compound	density (experimental) [g/cm³]
ZnFe2O4 (Fd-3m, franklinite, spinel, specific gravity of natural mineral)	5.3
BaClF (tetragonal, 291 K)	4.5
TaTe2	9.4
KBr0.30(CN)0.70 (orientationally disordered crystal)	1.9
ZnSO4(H2O)7 (goslarite)	2
K8H6(SO4)7 (misenite, specific gravity of mineral)	2.3
Fe3(PO4)2(H2O)8 (vivianite)	2.7
C60 (fcc)	1.7
Ni12P5	7.6
AgInSnS4 (cubic)	4.9
CaCO3 (aragonite)	2.9
NaBO2(H2O)2 (triclinic, specific gravity)	1.9
K2CrO4 (298 K)	2.7
NbBe12 (tetragonal)	2.9
CdAl2Te4 (defect chalcopyrite or defect stannite, 298 K)	5.1
K2ZrSi3O9 (P-6, wadeite, natural)	3.1
SiC (fibre)	3.2
Zr2Si	6
K2Pd(SO3)2(H2O) (X-ray density)	3.1
LiAlSi2O6 (spodumene, printed as specific gravity)	3.2
Y2O2S	4.9
RuB1.1 (hexagonal, theoretical density from lattice)	9.4
NH4H2PO4 (tetragonal crystals, 298 K)	1.8
CsF	4.6
La3Si2	5.6
Ca2B6O11(H2O)13 (inyoite)	1.9
CdInS2 (tetragonal (β), theoretical density from lattice parameters)	4.4
ThSe2 (orthorhombic, 298 K)	8.5
Os (given as specific gravity)	22
CaF2 (Eu-doped, specific gravity)	3.2
Co2C (orthorhombic)	7.7
Cs10Mn4Sn4S17(H2O)18 (triclinic, calculated from X-ray cell)	3.1